In the laboratory, GaP shows a melting point of 1470 °C.
In the laboratory, ZrC (fcc) shows a melting point of 3420 °C.
In the laboratory, Re (hexagonal) shows a melting point of 3200 °C.
In the laboratory, ReF5 (orthorhombic) shows a melting point of 48 °C.